Laboratory data

| formula | superconducting temperature [K], measured |
|---|---|
| NbSe2 (2H, approximate) | 7 |
| Rb3C60 (optimum Tc) | 29.6 |
| La1.75Bi0.05Sr0.2CuO4 (tetragonal, midpoint, annealed in air, oxygen content nominal (4-y)) | 41 |
| BSr2Ca2Cu3O9 (B-1223, highest reported, ideal formula) | 75 |
| C (diamond, heavily boron-doped, hole-doped) | 4 |
| Sr0.9La0.1CuO2 (electron-doped) | 43 |
| FeSe0.8 (diamagnetic onset in magnetization) | 8 |
| Ti10Zr40Nb50 (with 0.95 wt% O, solution treated 3 h at 1100 C) | 9.2 |